Measured properties

| composition | Curie temperature [K], measured |
|---|---|
| Dy (ferromagnetic to helical antiferromagnetic transition) | 85 |
| EuO (coincides with metal-insulator transition) | 69 |
| NdRu4As12 | 2.3 |
| CoFe2O4 (Fd-3m, inverse spinel) | 790 |
| Ga0.948Mn0.052As (film, annealed at 200 C for 2 h, 30 nm thick) | 104 |
| CoFe2O4 (approximate) | 800 |
| Fe3O4 (bulk) | 858 |
| Fe7S8 | 593 |